BaTiO3 (tetragonal, ferroelectric to cubic paraelectric phase, 296 K) was studied experimentally, and its transition pressure equals 19.6 kbar. CaCO3 (R-3c, calcite, to aragonite, equilibrium pressure, approximate, 298 K) was studied experimentally, and its transition pressure equals 3 kbar.